Values from experiment

formula, source, density [kg/m³]
Bi12GeO20, measured, 9230
"SiO2 (amorphous, optical fiber, typical value)", measured, 2200
Pd (1000 K), measured, 11680
VN, measured, 6102